RhW
Energy gap: 0 eV

Rh₂Te
Energy gap: 0 eV